HoMn0.5Cr0.5O3 (Pnma, orthorhombic GdFeO3 type, upper of two Néel temperatures (Mn/Cr and Ho moments order separately)) was studied experimentally, and its Néel temperature equals 111 K.